Values from experiment

- Ga2O3 (film, β, unintentionally doped, MOCVD homoepitaxial layer on (010), peak mobility, Hall, 75 K): electron mobility (measured) 1350 cm²/(V s)
- PbTe (300 K): electron mobility (measured) 1620 cm²/(V s)
- Al0.13Ga0.87As (film, 3.5e+15 carriers per cm³, LPE, approximate, 150 K): electron mobility (measured) 3000 cm²/(V s)
- InSb (F-43m, zincblende, highest reported value, Hall, 300 K): electron mobility (measured) 77000 cm²/(V s)
- Bi2S2.91Cl0.09 (Pnma, polycrystal, 2.2e+19 carriers per cm³, orthorhombic Bi2S3 type, n-type, Cl-doped, textured, perpendicular to pressing direction, 298 K): electron mobility (measured) 36.3 cm²/(V s)
- ThN (metallic, single-band assumption, porosity-corrected, Hall): electron mobility (measured) 8.4 cm²/(V s)
- Bi2Te3 (rhombohedral): electron mobility (measured) 1200 cm²/(V s)